Laboratory data

In0.15Ga0.85As (strained superlattice on GaAs, with GaAs) by measurement -> size of the conduction band offset 110 meV
GaAs (from fit to tunneling oscillation positions, with Al0.4Ga0.6As, Al0.4Ga0.6As's edge is higher, 4.2 K) by measurement -> size of the conduction band offset 304 meV
Al0.48In0.52As (film, direct interface, AlInAs grown on InP, MBE, with InP, Al0.48In0.52As's edge is higher) by measurement -> size of the conduction band offset 375 meV
GaAs (film, MBE heterojunction, constant value above 350 K where deep-donor distortion is negligible, with Al0.36Ga0.64As, 348 K) by measurement -> size of the conduction band offset 295 meV